Laboratory data

By experiment, one obtains for CaSO4(H2O)2 (298.15 K) a standard entropy of 194 J/(mol K).

Measurements on MnO (manganosite, 298 K) yield a standard entropy of 60 J/(mol K).

By experiment, one obtains for Cd (hcp, 298 K) a standard entropy of 52 J/(mol K).

Measurements on Cs (298 K) yield a standard entropy of 85 J/(mol K).

By experiment, one obtains for Cu2SnTe3 (298 K) a standard entropy of 278 J/(mol K).

By experiment, one obtains for HgS (F-43m, metacinnabar, 298.15 K) a standard entropy of 96 J/(mol K).

By experiment, one obtains for Bi2Te3 (298 K) a standard entropy of 261 J/(mol K).

By experiment, one obtains for CuSO4(H2O)5 (298.15 K) a standard entropy of 300 J/(mol K).